Values from experiment

When AgInTe2 (chalcopyrite, thermal gap at 0 K, 0 K) is measured, the band gap is 0.95 eV.